Values from experiment

CaCl2 (at 589 nm, hydrophilite) by measurement -> refractive index 1.605
SiO2 (at 610 nm, quartz) by measurement -> refractive index 1.5432
MgCO3(H2O)5 (at 589 nm, lansfordite, middle principal value) by measurement -> refractive index 1.468
Al (at 632.8 nm) by measurement -> refractive index 1.37
TiO2 (P42/mnm, at 589 nm, rutile, in the basal plane) by measurement -> refractive index 2.6211
Mg2P2O7 by measurement -> refractive index 1.602
Co3(AsO4)2(H2O)8 (at 589 nm, monoclinic, middle principal value) by measurement -> refractive index 1.661
RbAuCl4 (at 589 nm, least principal value) by measurement -> refractive index 1.752
CuAlOAsO4 (at 589 nm, middle principal value) by measurement -> refractive index 1.718
S (at 671 nm, α, orthorhombic, greatest principal value) by measurement -> refractive index 2.2158
LiLaSiO4 (at 589 nm, least principal value) by measurement -> refractive index 1.843
Pb2Mn2Si2O9 (Pbcn, at 589 nm, kentrolite, middle principal value) by measurement -> refractive index 2.2